Reported measurements

CrO2 (rutile) by measurement -> saturation moment per atom 0.667 μB
Fe3O4 (magnetite, extrapolated to 0 K, 0 K) by measurement -> saturation moment per atom 0.583 μB
Fe2O3 (γ (maghemite)) by measurement -> saturation moment per atom 0.478 μB
Ni0.95V0.05 (average moment, in 57.3 kOe, 4.2 K) by measurement -> saturation moment per atom 0.325 μB
BaFe12O19 (P63/mmc, magnetoplumbite type, measured saturation magnetisation stated to equal this value, 0 K) by measurement -> saturation moment per atom 0.625 μB
La0.65Eu0.05Ba0.3MnO3 (R-3c, polycrystal, rhombohedral) by measurement -> saturation moment per atom 0.774 μB
CrTiF5 (4.2 K) by measurement -> saturation moment per atom 0.243 μB
Fe3O4 (cubic) by measurement -> saturation moment per atom 0.571 μB
Fe0.96Os0.04 (0 K) by measurement -> saturation moment per atom 2.15 μB
Mn3Ge (D0_22, composition Mn3.4Ge, 298 K) by measurement -> saturation moment per atom 0.23 μB
Rh2CoSb (in 7 kOe, 77 K) by measurement -> saturation moment per atom 0.35 μB
Fe80Si5B15 (amorphous, per Fe atom, extrapolated to 0 K from 77 and 293 K, 0 K) by measurement -> saturation moment per atom 1.6 μB
TbCo3B2 by measurement -> saturation moment per atom 1.03 μB
Sr1.95Eu0.05FeMoO6 (I4/m, tetragonal double perovskite, 16.39% Fe/Mo antisite defects, 5 K) by measurement -> saturation moment per atom 0.281 μB
Fe (absolute saturation) by measurement -> saturation moment per atom 2.2 μB
Fe2VO4 (Fd-3m, spinel, 4.2 K) by measurement -> saturation moment per atom 0.109 μB